[experimental] Be: Young's modulus = 276 GPa